According to lab measurements, LiTaO3 (stoichiometric composition) has a ferroelectric Curie temperature of 695 °C.
In the laboratory, (K0.44Na0.52Li0.04)(Nb0.84Ta0.10Sb0.06)O3 (ceramic, 001-textured, F001 91%) shows a ferroelectric Curie temperature of 253 °C.
In the laboratory, Ba0.995Ce0.005Ti0.99875O3 (ceramic, at 1 kHz, conventionally sintered) shows a ferroelectric Curie temperature of 133 °C.
In the laboratory, Ge4SbTe5 (NaCl type, bulk alloy, endothermic peak) shows a ferroelectric Curie temperature of 329 °C.
In the laboratory, Pb0.94La0.06(Zr0.65Ti0.35)0.985O3 (ceramic, PLZT 6/65/35) shows a ferroelectric Curie temperature of 240 °C.
In the laboratory, SrBi2Ta2O9 (film, stoichiometric film, approximate) shows a ferroelectric Curie temperature of 260 °C.
According to lab measurements, PbZr0.52Ti0.48O3 (film, polycrystalline sputtered film, composition of target) has a ferroelectric Curie temperature of 325 °C.
In the laboratory, Bi0.47Na0.47Ba0.06TiO3 (ceramic, 001-textured 87%, Bi0.5Na0.5TiO3 template) shows a ferroelectric Curie temperature of 294 °C.